Measured properties

Task: give the experimental result for SiC (ceramic, engineering ceramic).
Answer: Poisson's ratio 0.16

Task: give the experimental result for Ti (P63/mmc, hcp, commercially pure).
Answer: Poisson's ratio 0.34

Q: What Poisson's ratio has been measured for MoSi2 (I4/mmm, tetragonal, about 96% dense, 6.041 g/cc)?
A: 0.167.

Q: What Poisson's ratio has been measured for In (polycrystal, 298 K)?
A: 0.441.

Q: What Poisson's ratio has been measured for Fe?
A: 0.291.

Q: What Poisson's ratio has been measured for Zn (P63/mmc, hcp, approximate, 298 K)?
A: 0.23.

Task: give the experimental result for Al2O3 (ceramic, 99% Al2O3, density 3.8 g/cm3).
Answer: Poisson's ratio 0.25

Q: What Poisson's ratio has been measured for SiO2 (amorphous, silica glass)?
A: 0.2.

Q: What Poisson's ratio has been measured for AlN (ceramic, substrate material)?
A: 0.24.

Task: give the experimental result for Ti0.75Zr0.25NiSn (polycrystal, half-Heusler).
Answer: Poisson's ratio 0.268

Q: What Poisson's ratio has been measured for Os (P63/mmc, hcp)?
A: 0.25.

Task: give the experimental result for K (isotropic-solid value).
Answer: Poisson's ratio 0.312

Task: give the experimental result for Si3N4 (ceramic, hot-pressed, dense, 298 K).
Answer: Poisson's ratio 0.22

Task: give the experimental result for MgO (treated as isotropic solid).
Answer: Poisson's ratio 0.173

Q: What Poisson's ratio has been measured for Sm0.20Y0.80S (Fm-3m, polycrystal, NaCl type)?
A: 0.245.

Q: What Poisson's ratio has been measured for C (polycrystal, graphite, pyrolytic graphite, in the basal plane, 298 K)?
A: -0.2.